Experimental results

- Bi2Te3: unit cell (measured) c = 30.44 Å
- Ag3.4Hg2.3GeSe6 (δ-phase, cubic): unit cell (measured) a = 10.777 Å
- Bi0.37Pb0.63Sc0.37Ti0.63O3 (film, perovskite, approximate, perovskite subcell): unit cell (measured) a = 4.05 Å
- Nd0.5Ca0.5MnO3 (polycrystal, orthorhombic perovskite): unit cell (measured) a = 5.401 Å, b = 7.619 Å, c = 5.385 Å
- V (bcc): unit cell (measured) a = 3.04 Å
- PbTe (Fm-3m, film, NaCl type, on BaF2(111), grown under laser and lamp irradiation): unit cell (measured) a = 6.468 Å
- RbMg(H2O)6Cl3 (perovskite, distorted perovskite, multiple cell): unit cell (measured) a = 13.3 Å, b = 6.65 Å, c = 6.62 Å
- Ni3Ta (polycrystal, orthorhombic, phase within multiphase Ni-Al-Ta alloy, dissolves about 2-3 at.% Al): unit cell (measured) b = 4.194 Å
- Li2B4O7 (tetragonal): unit cell (measured) a = 9.479 Å, c = 10.29 Å
- YbTaS3 (YbTaS3 type, monoclinic): unit cell (measured) a = 5.6 Å, b = 14.2 Å, c = 11.8 Å
- Ca4Al6O13 (I-43m, sodalite type): unit cell (measured) a = 8.86 Å
- KAlGe3O8 (powder, hexagonal, high-pressure synthesis, tentative powder indexing): unit cell (measured) a = 7.9 Å, c = 6.91 Å